Experimental results

Fe (Fm-3m, fcc, interstitial diffusion, for C) was studied experimentally, and its diffusion prefactor D0 equals 0.23 cm²/s.
Co0.9478Mn0.0522 (polycrystal, from Tc up to 1473 K, for Mn) was studied experimentally, and its diffusion prefactor D0 equals 0.501 cm²/s.
Si (interstitial mechanism contribution, for Si) was studied experimentally, and its diffusion prefactor D0 equals 2980 cm²/s.
As measured, Al (for Cu) is found to have a diffusion prefactor D0 of 0.15 cm²/s.
As measured, Fe0.946Cr0.054 (polycrystal, α, paramagnetic, for Fe) is found to have a diffusion prefactor D0 of 3.7 cm²/s.
Ag (Fm-3m, fcc, for Ag) was studied experimentally, and its diffusion prefactor D0 equals 0.67 cm²/s.
Li (Im-3m, bcc, high-temperature term of two-exponential fit, for Li) was studied experimentally, and its diffusion prefactor D0 equals 9.5 cm²/s.
GaP (for Ga, 1273 to 1463 K) was studied experimentally, and its diffusion prefactor D0 equals 2 cm²/s.
Pd0.75Ag0.25 (for H) was studied experimentally, and its diffusion prefactor D0 equals 0.0104 cm²/s.
Ta (for C, 403 to 2613 K) was studied experimentally, and its diffusion prefactor D0 equals 0.0067 cm²/s.
Ge (for Ge) was studied experimentally, and its diffusion prefactor D0 equals 21.3 cm²/s.
As measured, Al0.2529Ni0.7471 (polycrystal, for Ni, 1273 to 1623 K) is found to have a diffusion prefactor D0 of 1 cm²/s.
As measured, GaAs (for Tm, 1073 to 1273 K) is found to have a diffusion prefactor D0 of 2.3e-16 cm²/s.
Al (fcc, for Cu) was studied experimentally, and its diffusion prefactor D0 equals 0.444 cm²/s.
As measured, Si0.3Ge0.7 (for Si, 963 to 1288 K) is found to have a diffusion prefactor D0 of 366 cm²/s.
KCl (ion implanted, for Kr, 523 to 773 K) was studied experimentally, and its diffusion prefactor D0 equals 1000000 cm²/s.